By experiment, one obtains for (Fe0.9Mg0.1)2SiO4 (Fd-3m, γ (spinel), isothermal, K' fixed at 4.0, 298 K) a bulk modulus of 196 GPa.

Measurements on RbMnF3 (from measured elastic constants, 300 K) yield a bulk modulus of 67.5 GPa.

By experiment, one obtains for MgO (polycrystal, cubic, polycrystal average from single-crystal data, 293 K) a bulk modulus of 154 GPa.

By experiment, one obtains for SnO2 (Pnnm, CaCl2 type) a bulk modulus of 204 GPa.

By experiment, one obtains for CsBr (Pm-3m, B2 (CsCl-type)) a bulk modulus of 15.7 GPa.

By experiment, one obtains for AgCl (Fm-3m, rock salt, isothermal, 293 K) a bulk modulus of 41.77 GPa.

By experiment, one obtains for Cu3V2O8 a bulk modulus of 52 GPa.

By experiment, one obtains for AlN a bulk modulus of 220 GPa.

By experiment, one obtains for Fe (P63/mmc, hcp, high-pressure phase, extrapolated to zero pressure from 45-135 GPa data, 298 K) a bulk modulus of 129 GPa.

By experiment, one obtains for AgCl0.566Br0.434 (Fm-3m, rock salt, adiabatic, 298 K) a bulk modulus of 40.7 GPa.

Measurements on B4C (ambient) yield a bulk modulus of 235 GPa.

By experiment, one obtains for Ni2SiO4 (Fd-3m, spinel, linear P-V fit) a bulk modulus of 227 GPa.

Measurements on Nd (polycrystal, 298 K) yield a bulk modulus of 32 GPa.

Measurements on Ce (Fm-3m, γ (face-centered cubic), 300 K) yield a bulk modulus of 19.8 GPa.

By experiment, one obtains for ZrP2O7 a bulk modulus of 39 GPa.

By experiment, one obtains for C (Fd-3m, diamond) a bulk modulus of 440 GPa.